Values from experiment

Experiment gives Al2O3 (ceramic, 99.5% Al2O3 substrate, 298 to 1073 K) a linear thermal expansion coefficient of 8 10⁻⁶/K.